Laboratory data

formula	unit cell (experimental)
MgFe6Ge6 (P6/mmm)	a = 5.067 Å, c = 8.045 Å
Gd2Ni17 (P63/mmc, Th2Ni17 type)	a = 8.43 Å, c = 8.04 Å
Mg2GeO4 (forsterite type)	a = 4.92 Å, b = 10.3 Å, c = 6.02 Å
Fe3O4 (Fd-3m, H1_1 (spinel), crystal II, same locality)	a = 8.397 Å